{"formula": "U2N3 (β, hexagonal)", "source": "lab-measured", "unit cell": "a = 3.69 Å, c = 5.83 Å"}
{"formula": "Ba9Re3N10 (orthorhombic)", "source": "lab-measured", "unit cell": "a = 10.94 Å, b = 8.09 Å, c = 30.4 Å"}
{"formula": "Li2TiO3 (Fm-3m, γ, disordered rock salt, 1273 K)", "source": "lab-measured", "unit cell": "a = 4.231 Å"}
{"formula": "TaCr2 (Fd-3m, MgCu2 type)", "source": "lab-measured", "unit cell": "a = 6.947 Å"}
{"formula": "SmIr2Ge2 (P4/nmm)", "source": "lab-measured", "unit cell": "a = 4.203 Å, c = 10.084 Å"}
{"formula": "NaF (villiaumite)", "source": "lab-measured", "unit cell": "a = 4.619 Å"}
{"formula": "CrB (orthorhombic)", "source": "lab-measured", "unit cell": "b = 7.81 Å"}
{"formula": "CeS (Fm-3m, NaCl type)", "source": "lab-measured", "unit cell": "a = 5.763 Å"}
{"formula": "Bi2.2Sr2Ca0.8Cu2O8 (orthorhombic, subcell)", "source": "lab-measured", "unit cell": "b = 5.418 Å"}
{"formula": "KB3H2O6 (P4/ncc)", "source": "lab-measured", "unit cell": "a = 11.348 Å, c = 15.917 Å"}
{"formula": "Ce0.8Gd0.2O1.9 (Fm-3m, powder, fluorite, hydrothermal synthesis)", "source": "lab-measured", "unit cell": "a = 5.426 Å"}
{"formula": "Ba2Zn2Fe12O22 (Y-type)", "source": "lab-measured", "unit cell": "c = 43.6 Å"}